When KAlSiO4 (P6322, kaliophilite) is measured, the unit cell is a = 26.9 Å.
When Cu(In0.75Ga0.25)(Se0.75S0.25)2 (I-42d, film, chalcopyrite) is measured, the unit cell is a = 5.669 Å, c = 11.365 Å.
When CaAl2Si2O8 (anorthite, natural, triclinic, approximately An100) is measured, the unit cell is a = 8.177 Å, b = 12.877 Å.
Researchers measured Mo6Te6I2 and found that its unit cell is a = 10.32 Å, c = 11.52 Å.
Researchers measured Ti (Im-3m, BCC, above 882 C) and found that its unit cell is a = 3.32 Å.
When FeGe2 (I4/mcm, Fe2B type) is measured, the unit cell is a = 5.899 Å, c = 4.991 Å.
Researchers measured Mg1.6Fe0.8Ti0.6O4 (Fd-3m, polycrystal, spinel, quenched from 900 C) and found that its unit cell is a = 8.413 Å.
When SiC (F-43m, 3C) is measured, the unit cell is a = 4.349 Å.
Researchers measured LiAlSi4O10 (petalite) and found that its unit cell is a = 11.737 Å, b = 5.171 Å, c = 7.63 Å.
When CdNd6Si2S14 (hexagonal) is measured, the unit cell is a = 10.102 Å.
Researchers measured Sn3(OH)2OSO4 (orthorhombic) and found that its unit cell is a = 13.045 Å.
When FeTi (bcc, 298 K) is measured, the unit cell is a = 2.978 Å.